Cu2TeSe4 (tetragonal) by measurement -> unit cell a = 5.449 Å, c = 5.578 Å
BaHgSnS4 (orthorhombic) by measurement -> unit cell a = 10.804 Å, b = 10.84 Å, c = 6.613 Å
Xe (Fm-3m, fcc, 58 K) by measurement -> unit cell a = 6.197 Å
LaCr3S6 (orthorhombic) by measurement -> unit cell a = 13.12 Å, b = 11.27 Å, c = 10.7 Å
Mn5Ga6 (orthorhombic (1/1, 1/1) approximant, Al3Mn type) by measurement -> unit cell a = 12.6 Å, b = 12.5 Å, c = 14.8 Å
Th3Pu(PO4)4P2O7 (powder) by measurement -> unit cell a = 12.779 Å, b = 10.365 Å, c = 7.027 Å
Ti2N (I41/amd, tetragonal ordered, annealed at 800 K) by measurement -> unit cell a = 4.226 Å, c = 8.452 Å
InAsO4(H2O)2 (orthorhombic, axis setting with b < c < a) by measurement -> unit cell a = 10.471 Å